The band gap in CaO amounts to 7.0 eV.

Ca2Nb2O7 is characterized by a band gap of 4.3 eV.